Experimental results

Experiment gives BaCuTeF (P4/nmm, film, 1.7e+20 carriers per cm³, p-type polycrystalline film, 298 K) a Seebeck coefficient of 130 μV/K.
Experiments find that Ge0.3Si0.7 (1.5e+20 carriers per cm³, n-type, P-doped, 1173 K) has a Seebeck coefficient of -257 μV/K.
Experiments find that W18O49 (polycrystal, spark plasma sintered, nominal WO2.72, 863 K) has a Seebeck coefficient of -24 μV/K.
Experiment gives ZrTe5 (orthorhombic, along a, 298 K) a Seebeck coefficient of 125 μV/K.
Experiments find that NbC0.808 has a Seebeck coefficient of -3.4 μV/K.
Experiment gives Mn (older Pb reference scale, 150 K) a Seebeck coefficient of -7 μV/K.
Experiments find that Pd (873.1 K) has a Seebeck coefficient of -27.68 μV/K.
Experiments find that Mg2Si (1.7e+20 carriers per cm³, n-type, doped, nominal composition) has a Seebeck coefficient of -73 μV/K.
Experiments find that Os (100 K) has a Seebeck coefficient of -3.2 μV/K.
Experiments find that InBi (tetragonal) has a Seebeck coefficient of -5 μV/K.
Experiment gives CoGe (undoped, metallic resistivity, 300 K) a Seebeck coefficient of -82 μV/K.
Experiments find that Fe (500 K) has a Seebeck coefficient of 3 μV/K.
Experiments find that Mn (273 K) has a Seebeck coefficient of -10 μV/K.
Experiments find that Sb2Te3 (1.1e+20 carriers per cm³, p-type bulk crystal, in the basal plane) has a Seebeck coefficient of 83 μV/K.
Experiment gives Pd (mean over range; scale has Pb near zero, 273 to 373 K) a Seebeck coefficient of -8.9 μV/K.
Experiment gives Cd (273 K) a Seebeck coefficient of 1.8 μV/K.
Experiments find that Bi (along c, 273 K) has a Seebeck coefficient of -109.6 μV/K.
Experiment gives Re (older Pb reference scale, 200 K) a Seebeck coefficient of -3.51 μV/K.
Experiments find that Cd (in the basal plane) has a Seebeck coefficient of 3.2 μV/K.
Experiments find that Ag (older Pb reference scale, 100 K) has a Seebeck coefficient of 0.73 μV/K.
Experiments find that Mn5Si3 has a Seebeck coefficient of 14 μV/K.
Experiment gives Bi2Te3 (polycrystal, 6.9e+19 carriers per cm³, n-type, ball milled 3 h, hot pressed or annealed 350 C) a Seebeck coefficient of -112 μV/K.
Experiments find that TiB2 (298 K) has a Seebeck coefficient of -2.9 μV/K.
Experiments find that V (300 K) has a Seebeck coefficient of 0.23 μV/K.
Experiment gives Sb2Te3 (film, 1.4e+19 carriers per cm³, p-type, 59.1% Te, deposited at 180 C) a Seebeck coefficient of 158 μV/K.
Experiments find that Sb (polycrystal, rhombohedral, 300 K) has a Seebeck coefficient of 45 μV/K.
Experiment gives ThB6 (Pm-3m, CaB6 type) a Seebeck coefficient of -0.6 μV/K.
Experiment gives Mg2Si0.8Sn0.2 (polycrystal, 1.7e+20 carriers per cm³, n-type, Sb-doped, Mg excess, 298 K) a Seebeck coefficient of -85 μV/K.
Experiments find that Tl2Ba2Ca0.9Y0.1Cu1.88Co0.12O8 (ceramic, Tl-2212, nominal cations, 300 K) has a Seebeck coefficient of 17.5 μV/K.
Experiment gives Sb2Te3 (film, 7.7e+19 carriers per cm³, p-type, sputtered, annealed at 350 C, Te precipitates on surface) a Seebeck coefficient of 127.5 μV/K.
Experiments find that K (mean over range; scale has Pb near zero, 273 to 373 K) has a Seebeck coefficient of -13.8 μV/K.
Experiment gives Yb4Bi3 (298 K) a Seebeck coefficient of -16 μV/K.